Ru₂Sc has no bandgap: it is a metal. The bandgap of RuW is 0 eV, as it is metallic. CeRu₄P₁₂ exhibits a bandgap of approximately 0.08 eV. LaRu₂ is metallic, so its bandgap is 0 eV.